Reported measurements

In the laboratory, Lu1.8Y0.2SiO5 (C2/c, at 420 nm, Ce-doped) shows a refractive index of 1.82.
In the laboratory, La2O3 (film, at 550 nm, evaporated, substrate about 300 C) shows a refractive index of 1.95.
According to lab measurements, CoPu(NO3)6(H2O)8 (at 589 nm, greatest principal value) has a refractive index of 1.568.
In the laboratory, MgTiO3 (R-3, at 589 nm, geikielite, in the basal plane) shows a refractive index of 2.33.
In the laboratory, MnSiO3 (at 589 nm, rhodonite, natural iron-poor mineral, greatest principal value) shows a refractive index of 1.737.
According to lab measurements, SiO2 (at 486 nm, α-quartz, in the basal plane) has a refractive index of 1.5497.
In the laboratory, SiO2 (amorphous, at 1450 nm, fiber core) shows a refractive index of 1.443.
In the laboratory, Si (solar spectrum) shows a refractive index of 3.6.
In the laboratory, Na2SiO3 (orthorhombic, single listed value) shows a refractive index of 1.52.
In the laboratory, In (at 1050 nm, 298 K) shows a refractive index of 1.83.
In the laboratory, Cr2O3 (at 589 nm, hexagonal, in the basal plane) shows a refractive index of 2.49.
In the laboratory, HfSi2 (film, at 619.9 nm, polycrystalline film) shows a refractive index of 3.263.
According to lab measurements, ZnSe (at 10600 nm) has a refractive index of 2.41.
In the laboratory, Er2GeO5 (at 589 nm, greatest principal value) shows a refractive index of 1.904.
According to lab measurements, Ge (at 1240 nm, bulk sample) has a refractive index of 4.27.
In the laboratory, Al2SiO4F2 (Pnma, at 589 nm, topaz, least principal value) shows a refractive index of 1.607.
In the laboratory, U6O17(H2O)10 (at 589 nm, ianthinite, least principal value) shows a refractive index of 1.674.
According to lab measurements, Ge (at 10000 nm, approximate, rounded value) has a refractive index of 4.
According to lab measurements, NH4Al(SiO3)2 (at 589 nm) has a refractive index of 1.518.
In the laboratory, CuO (at 589 nm) shows a refractive index of 2.634.
In the laboratory, Ca2P2O7 (P41, at 589 nm, β, along c) shows a refractive index of 1.639.
In the laboratory, Na2S2O6(H2O)2 (Pnma, at 589 nm, middle principal value) shows a refractive index of 1.4953.
According to lab measurements, Ca2Al4Si12O32(H2O)10 (P21/m, at 589 nm, goosecreekite, least principal value) has a refractive index of 1.495.
According to lab measurements, LaF3 (film, at 550 nm, wavelength approximate) has a refractive index of 1.65.
In the laboratory, BeAl2O4 (at 589 nm, chrysoberyl, second yellow gem, least principal value) shows a refractive index of 1.744.
According to lab measurements, CaAl2Si2O8 (P-1, at 589 nm, anorthite, least principal value) has a refractive index of 1.577.
According to lab measurements, Pd2Si (at 619.9 nm, hexagonal, in the basal plane) has a refractive index of 2.674.
In the laboratory, MnZn2SiO5(H2O) (at 589 nm, hodgkinsonite, middle principal value) shows a refractive index of 1.741.
In the laboratory, Mg3Si2O5(OH)4 (Cm, at 589 nm, antigorite, least principal value) shows a refractive index of 1.557.
According to lab measurements, NaCl (infrared window material) has a refractive index of 1.5.
According to lab measurements, ZrSiO4 (zircon, orientation-averaged, visible, relative to air) has a refractive index of 1.94.
According to lab measurements, NaPO3 (at 589 nm, least principal value) has a refractive index of 1.473.